LuRu2
Energy gap: 0 eV

LuCo2
Energy gap: 0 eV